Laboratory data

formula	melting point (experimental) [°C]
Fe2Si (hexagonal hP6, congruent)	1212
Al (polycrystal, 99.5% Al)	658